When ThP (298 K) is measured, the standard entropy is 70 J/(mol K). Researchers measured Li2CO3 (monoclinic, 298 K) and found that its standard entropy is 90 J/(mol K). Researchers measured Cu3SbS3 (298 K) and found that its standard entropy is 270 J/(mol K). When HgS (β) is measured, the standard entropy is 88 J/(mol K). Researchers measured P4O10 (298 K) and found that its standard entropy is 228 J/(mol K). When SnCl2 (298 K) is measured, the standard entropy is 132 J/(mol K).